formula, source, unit cell
Ag2HgSnSe4 (orthorhombic), lab-measured, a = 8.461 Å
LiSi (I41/a), lab-measured, a = 9.353 Å
"GaAs (bulk, 300 K)", lab-measured, a = 5.653 Å
CoS2, lab-measured, a = 5.538 Å
"Sc4C3 (I-43d, cubic, anti-Th3P4 type, carbon-rich side, in equilibrium with higher carbide)", lab-measured, a = 7.207 Å
"K8Si46 (Pm-3n, powder, type I clathrate)", lab-measured, a = 10.275 Å
"NiK4(P3O9)2(H2O)7 (orthorhombic, Fm2m)", lab-measured, "a = 23.03 Å, b = 11.882 Å, c = 8.732 Å"
UBi (body-centered tetragonal), lab-measured, "a = 11.12 Å, c = 10.55 Å"
YBa2Cu3O6 (tetragonal), lab-measured, "a = 3.86 Å, c = 11.817 Å"
"CoGaRhO4 (Fd-3m, spinel, quenched from 1073 K)", lab-measured, a = 8.457 Å
Li2CeP2 (hexagonal), lab-measured, "a = 4.189 Å, c = 6.834 Å"
Pb46Bi54S127 (cannizzarite), lab-measured, "a = 189.8 Å, b = 4.09 Å, c = 74.06 Å"